Reported measurements

Researchers measured MnTe (P63/mmc, B8) and found that its unit cell is a = 4.14 Å, c = 6.7 Å.
When CeB6 (Pm-3m, D2_1) is measured, the unit cell is a = 4.14 Å.
When TaSi2 (hexagonal) is measured, the unit cell is c = 6.56 Å.
Researchers measured BaThO3 (E2_1 (perovskite type), listed as cubic) and found that its unit cell is a = 4.49 Å.
Researchers measured Pb2Sb2S5 (orthorhombic) and found that its unit cell is a = 11.36 Å.
Researchers measured SrIn2P2 (hexagonal, 90 K) and found that its unit cell is a = 4.09 Å, c = 17.81 Å.
When ReTe2 (orthorhombic) is measured, the unit cell is a = 12.99 Å, b = 13.05 Å, c = 14.27 Å.
When PbGeS3 (monoclinic) is measured, the unit cell is a = 7.22 Å.
Researchers measured Mg1.28Fe0.72SiO4 (olivine) and found that its unit cell is a = 4.78 Å, b = 10.32 Å, c = 6.03 Å.
When ZnO (P63mc, wurtzite, 298 K) is measured, the unit cell is a = 3.25 Å, c = 5.22 Å.
When KI is measured, the unit cell is a = 7.05 Å.
When Al2O3 (δ, tetragonal) is measured, the unit cell is a = 7.97 Å, c = 23.47 Å.